{"formula": "SnTe", "source": "lab-measured", "melting point [K]": 1080}
{"formula": "Ca2B2O5 (β)", "source": "lab-measured", "melting point [K]": 1585}
{"formula": "LiCaAlF6 (P-31c, Cr-doped)", "source": "lab-measured", "melting point [K]": 1106}
{"formula": "Bi2Te3", "source": "lab-measured", "melting point [K]": 860}
{"formula": "MoF6", "source": "lab-measured", "melting point [K]": 290.7}
{"formula": "NiCl2 (at 2.5 atm)", "source": "lab-measured", "melting point [K]": 1304}
{"formula": "W2B (tetragonal, congruent)", "source": "lab-measured", "melting point [K]": 2944}
{"formula": "Nb (bcc)", "source": "lab-measured", "melting point [K]": 2770}